Experimental results

ZnO (film, effective thin-film coefficient e31,f, not bulk e31) by measurement -> piezoelectric coefficient e31 -0.7 C/m²